Li2SO4(H2O) (293 K) by measurement -> elastic constant C15 -2 GPa